Laboratory data

Task: give the experimental result for Al (zero magnetic field).
Answer: superconducting temperature 1.2 K

Q: What superconducting temperature has been measured for Tl2Ba2CuO6 (tetragonal)?
A: 80 K.

Task: give the experimental result for Nb3Ge (crystalline).
Answer: superconducting temperature 23 K

Q: What superconducting temperature has been measured for Nb3Rh?
A: 2.5 K.

Q: What superconducting temperature has been measured for Ni0.2805Zr0.5695Ti0.15 (amorphous)?
A: 2.6 K.

Task: give the experimental result for HgBa2CaCu2O6 (Hg1212, underdoped).
Answer: superconducting temperature 103 K

Q: What superconducting temperature has been measured for Nb3Ge (Pm-3n, film, A15, 30 nm thick film, reduced by thinness)?
A: 19 K.

Task: give the experimental result for PrOs4Sb12 (skutterudite).
Answer: superconducting temperature 1.7 K